Values from experiment

## GdAu2Si2
Measured results
Néel temperature: 12.5 K

## NiCl2 (R-3m, CdCl2 type)
Measured results
Néel temperature: 52.3 K

## CuSO4(H2O)5
Measured results
Néel temperature: 0.03 K

## Nd0.5Bi0.5MnO3 (Pnma, polycrystal, orthorhombic perovskite)
Measured results
Néel temperature: 67 K

## UNiSn (F-43m, MgAgAs type)
Measured results
Néel temperature: 47 K

## SrFeO3 (Pm-3m, cubic perovskite)
Measured results
Néel temperature: 131 K

## TmNiC2 (Amm2, CeNiC2 type)
Measured results
Néel temperature: 8 K

## La2CuO3.97 (approximate, oxygen-deficient y = 0.03)
Measured results
Néel temperature: 290 K